Measured properties

LaB3O6 by measurement -> unit cell a = 9.95 Å, b = 8.16 Å, c = 6.5 Å
NaBa4(BO3)3 (Ia-3d) by measurement -> unit cell a = 15.78 Å
UClF3 (orthorhombic) by measurement -> unit cell a = 8.67 Å, b = 8.69 Å, c = 8.66 Å
XeF6 (II (orthorhombic)) by measurement -> unit cell a = 17.01 Å, b = 12.04 Å, c = 8.57 Å
CeNiAl4 (YNiAl4 type) by measurement -> unit cell a = 4.1 Å, b = 15.47 Å, c = 6.64 Å
Na4Ca4Si6O18 (P3121) by measurement -> unit cell a = 10.46 Å, c = 13.17 Å
OsTe2 (orthorhombic) by measurement -> unit cell a = 5.28 Å, b = 6.4 Å, c = 4.05 Å
HoFe11TiC (I4/mmm, ThMn12 type) by measurement -> unit cell a = 8.55 Å
Ca3PCl3 (Pm-3m, powder, Mg3NF3 type) by measurement -> unit cell a = 5.68 Å
BaCO3 (orthorhombic) by measurement -> unit cell a = 8.85 Å, c = 5.27 Å
Ba3Yb4O9 by measurement -> unit cell a = 6.03 Å, c = 24.84 Å
FeTiO3 (ilmenite) by measurement -> unit cell a = 5.08 Å, c = 14.08 Å
MoS2 (α (rhombohedral, hR3)) by measurement -> unit cell a = 3.16 Å, c = 18.37 Å
CdF2 (fcc, 298 K) by measurement -> unit cell a = 5.39 Å
Ba (bcc, 293 K) by measurement -> unit cell a = 5.03 Å
K3Mn2F7 (I4/mmm, powder, Sr3Ti2O7 type) by measurement -> unit cell a = 4.18 Å
ZnAl2S4 (P63mc, γ, wurtzite, disordered cations) by measurement -> unit cell a = 3.76 Å, c = 6.14 Å
TiAl3 (αTiAl3, tetragonal superstructure of D0_22) by measurement -> unit cell a = 3.88 Å, c = 33.84 Å
TiS0.8Te1.2 (P-3m1, CdI2 type) by measurement -> unit cell a = 3.62 Å, c = 6.29 Å
Li2Al2Si9O22 (high-temperature quartz type (β-eucryptite type) solid solution, hexagonal cell with doubled c axis) by measurement -> unit cell a = 5.06 Å, c = 10.88 Å
Cu2ZnGeS4 (orthorhombic) by measurement -> unit cell c = 6.18 Å
TiAl (γ) by measurement -> unit cell a = 4 Å, c = 4.08 Å
AmF4 (monoclinic) by measurement -> unit cell a = 12.54 Å, b = 10.52 Å, c = 8.2 Å
(PbS)1.13TaS2 (orthorhombic misfit layer, PbS sublattice) by measurement -> unit cell b = 5.77 Å
Ga2Te3 (orthorhombic zincblende superstructure) by measurement -> unit cell a = 4.17 Å, b = 23.6 Å, c = 12.52 Å
Na3Sb (P63/mmc, D0_18) by measurement -> unit cell a = 5.37 Å, c = 9.52 Å
Cu4Sn2Cr6Se15 (cubic, wide homogeneity region) by measurement -> unit cell a = 11.24 Å
TiH2 (face-centred tetragonal, low-temperature form, below 37 C) by measurement -> unit cell a = 4.53 Å, c = 4.28 Å
Sr3V2O7 (powder, Sr3Ti2O7 type) by measurement -> unit cell a = 3.84 Å, c = 20.25 Å
LaOFeAs (P4/nmm, tetragonal, 175 K) by measurement -> unit cell a = 4.03 Å, c = 8.74 Å
Pb6Sb6S17 (moëloite) by measurement -> unit cell a = 15.33 Å, b = 4.04 Å, c = 23.05 Å
Ga2Te3 (F-43m, zincblende, quenched, disordered) by measurement -> unit cell a = 5.9 Å